{"formula": "Na3PO4(H2O)12 (trigonal, 298 K)", "source": "experimental", "formation enthalpy [kJ/mol]": -5480}
{"formula": "SnSe (β, 298 K)", "source": "experimental", "formation enthalpy [kJ/mol]": -94.5}
{"formula": "Sn (gray, relative to white tin, 298 K)", "source": "experimental", "formation enthalpy [kJ/mol]": -1.9}
{"formula": "ZrC (fcc, 298 K)", "source": "experimental", "formation enthalpy [kJ/mol]": -184.6}
{"formula": "PbTe", "source": "experimental", "formation enthalpy [kJ/mol]": -69.1}
{"formula": "As2O3 (P21/c, claudetite, 298 K)", "source": "experimental", "formation enthalpy [kJ/mol]": -654.8}
{"formula": "Mg3Sb2 (trigonal, 298 K)", "source": "experimental", "formation enthalpy [kJ/mol]": -313}
{"formula": "CaMgSiO4 (monticellite, 298.15 K)", "source": "experimental", "formation enthalpy [kJ/mol]": -2262.7}
{"formula": "Pd(OH)4 (298 K)", "source": "experimental", "formation enthalpy [kJ/mol]": -648.5}
{"formula": "HgS (hexagonal, 298 K)", "source": "experimental", "formation enthalpy [kJ/mol]": -53.3}
{"formula": "Be2C (298 K)", "source": "experimental", "formation enthalpy [kJ/mol]": -116.9}
{"formula": "LiBH4 (298 K)", "source": "experimental", "formation enthalpy [kJ/mol]": -186.6}
{"formula": "Cu41Sn11 (δ, nominal composition Cu0.80Sn0.20, 298 K)", "source": "experimental", "formation enthalpy [kJ/mol]": -296}
{"formula": "SiO2 (amorphous, approximate value)", "source": "experimental", "formation enthalpy [kJ/mol]": -906}
{"formula": "CoCl2 (298 K)", "source": "experimental", "formation enthalpy [kJ/mol]": -310.2}
{"formula": "UO2(OH)2", "source": "experimental", "formation enthalpy [kJ/mol]": -1531}
{"formula": "AlAs (298.15 K)", "source": "experimental", "formation enthalpy [kJ/mol]": -116.3}
{"formula": "Al2La", "source": "experimental", "formation enthalpy [kJ/mol]": -150.7}
{"formula": "CuCl2 (C2/m, 298 K)", "source": "experimental", "formation enthalpy [kJ/mol]": -205.9}
{"formula": "MgAl2O4 (cubic, 298 K)", "source": "experimental", "formation enthalpy [kJ/mol]": -2312.9}
{"formula": "Hg2I2 (tetragonal, 298 K)", "source": "experimental", "formation enthalpy [kJ/mol]": -121.34}
{"formula": "AgF(H2O)2", "source": "experimental", "formation enthalpy [kJ/mol]": -801.2}
{"formula": "Ta2O5 (β, orthorhombic)", "source": "experimental", "formation enthalpy [kJ/mol]": -2047.3}
{"formula": "CuSeO4 (298 K)", "source": "experimental", "formation enthalpy [kJ/mol]": -480.33}
{"formula": "P4O10 (Fdd2, orthorhombic, 298 K)", "source": "experimental", "formation enthalpy [kJ/mol]": -3096}
{"formula": "Na5P3O10(H2O)6 (298.15 K)", "source": "experimental", "formation enthalpy [kJ/mol]": -6194.8}
{"formula": "ZnSe (α, extrapolated from 900-1200 K equilibrium data, large uncertainty, 298 K)", "source": "experimental", "formation enthalpy [kJ/mol]": -185.8}
{"formula": "KCl (298 K)", "source": "experimental", "formation enthalpy [kJ/mol]": -436.5}
{"formula": "TlCl3 (C2/m, monoclinic, 298 K)", "source": "experimental", "formation enthalpy [kJ/mol]": -315.1}
{"formula": "CsI (Pm-3m, B2, 298 K)", "source": "experimental", "formation enthalpy [kJ/mol]": -336.7}
{"formula": "H0.20UO2.67 (298 K)", "source": "experimental", "formation enthalpy [kJ/mol]": -1204.4}
{"formula": "TiCl3 (α, 298 K)", "source": "experimental", "formation enthalpy [kJ/mol]": -721.3}